Measured properties

- Ho2Ru2O7 (Fd-3m, pyrochlore, below 1.4 K, for Ru): ordered moment (measured) 1.8 μB
- Er3Cu4Si4 (powder, Gd3Cu4Ge4 type, Er(2d) site, for Er, along c, 1.5 K): ordered moment (measured) 9.5 μB
- Nd2Fe13SiBH2.8 (P42/mnm, 8j2 site, for Fe, 2 K): ordered moment (measured) 2.9 μB
- Fe3Pt (ordered fcc, for Fe): ordered moment (measured) 2.7 μB
- CeAu2Si2 (for Ce, along c): ordered moment (measured) 1.29 μB
- Ca0.85Sr0.15CuO2 (for Cu): ordered moment (measured) 0.51 μB
- MnFe2O4 (Fd-3m, powder, spinel, mean over octahedral B site, mostly Fe, some Mn, for Fe, 4.2 K): ordered moment (measured) 4.6 μB
- Fe0.681Mn0.070Al0.249 (disordered, disordered alloy, for Fe): ordered moment (measured) 1.7 μB
- Mn27Si47 (possible second-phase effects, for Mn, 4 K): ordered moment (measured) 0.056 μB
- Tb3Co11B4 (P6/mmm, 2e site, for Tb, 15 K): ordered moment (measured) 7.9 μB
- UPd2Al3 (hexagonal, staggered moment below the Néel temperature, for U): ordered moment (measured) 0.84 μB
- UAsSe (P4/nmm, for U): ordered moment (measured) 1.36 μB
- Tm2Fe3Si5 (P4/mnc, Sc2Fe3Si5 type, for Tm): ordered moment (measured) 6.5 μB
- U3Bi4 (I-43d, Th3P4 type, U1-4 sites, net moment along [001], for U): ordered moment (measured) 1.96 μB
- La2CuO4 (for Cu): ordered moment (measured) 0.5 μB
- TlMnF4(H2O) (powder, for Mn): ordered moment (measured) 3.39 μB